## ThO2 (thermionic cathode)
Experimental results
work function: 2.6 eV

## Ta (Im-3m, polycrystal, bcc, randomly oriented crystals)
Experimental results
work function: 4.12 eV

## Ba (polycrystal, average over exposed faces, mean of several experiments)
Experimental results
work function: 2.49 eV

## Cu (film, evaporated on cleaved Si in ultrahigh vacuum)
Experimental results
work function: 4.55 eV